Reported measurements

TiB2 (ceramic, hot-pressed) was studied experimentally, and its Young's modulus equals 550 GPa. NbN was studied experimentally, and its Young's modulus equals 480 GPa. Mo (298 K) was studied experimentally, and its Young's modulus equals 324 GPa. As measured, TaSi2 (293 K) is found to have a Young's modulus of 337 GPa. As measured, ZrO2 (ceramic, cubic, approximate) is found to have a Young's modulus of 186 GPa. As measured, Pt0.264Pd0.485Rh0.251 (298 K) is found to have a Young's modulus of 196 GPa. SiO2 (film, dry thermal oxide) was studied experimentally, and its Young's modulus equals 67 GPa. Cu0.706Zn0.294 (70-30 brass by weight) was studied experimentally, and its Young's modulus equals 110 GPa. SiO2 (amorphous, fused quartz) was studied experimentally, and its Young's modulus equals 71.7 GPa. Zr (commercial zirconium) was studied experimentally, and its Young's modulus equals 96.5 GPa. As measured, Au (bulk reference value) is found to have a Young's modulus of 79 GPa. Si3N4 (fiber or whisker reinforcement) was studied experimentally, and its Young's modulus equals 385 GPa. As measured, Be (I-70 optical grade) is found to have a Young's modulus of 290 GPa. Al (99% pure) was studied experimentally, and its Young's modulus equals 70 GPa. AlN (whisker, along fibre axis) was studied experimentally, and its Young's modulus equals 345 GPa. As measured, BeO (ceramic, sintered, 3.5% porosity, 296 K) is found to have a Young's modulus of 311 GPa.